Measurements on Ag2SeO3 (298 K) yield a standard entropy of 55 cal/(mol K). Measurements on Fe0.95O (298 K) yield a standard entropy of 14 cal/(mol K). Measurements on ZrN (S298 - S0, without zero-point entropy, 298 K) yield a standard entropy of 9.3 cal/(mol K). Measurements on Cr2(SO4)3 yield a standard entropy of 64 cal/(mol K).